Sn (volume diffusion, 113Sn/123Sn tracer, for Sn, 423 to 498 K) was studied experimentally, and its diffusion prefactor D0 equals 0.78 cm²/s.

Si (interstitial Li+, Arrhenius fit to measured data, for Li) was studied experimentally, and its diffusion prefactor D0 equals 0.002891 cm²/s.